formula, source, elastic constant C13 [GPa]
KH2PO4, measured, 14.1